| compound | melting point [°C], lab-measured |
|---|---|
| Cu3Sb | 681 |
| PI3 | 55 |
| TeCl4 | 224 |
| Li2GeO3 (monoclinic) | 1239 |
| LiTaO3 (congruent composition) | 1650 |
| ZnSnAs2 (incongruent, peritectic) | 775 |
| CuInTe2 | 791 |
| PbMoO4 (tetragonal) | 1070 |
| PdSi (congruent) | 900 |
| CeBe13 | 1720 |
| CeSi | 1525 |
| Ta3B2 (tetragonal) | 2120 |
| SrSe (cubic) | 1600 |
| Ca3(PO4)2 | 1730 |
| Be3Al2Si6O18 (beryl, incongruent, major melting) | 1475 |
| P(NCS)3 | -4 |
| Nd (Im-3m, bcc) | 1024 |
| Al2O3 (approximate) | 2070 |
| PbS (rock salt) | 1110 |
| HfC (face centered cubic) | 3890 |
| Ag (ITS-90 scale) | 961.78 |
| WSi2 (I4/mmm, tetragonal, MoSi2 type) | 2150 |
| GeSe (approximate) | 667 |
| Au (freezing point, temperature-scale fixed point) | 1064.4 |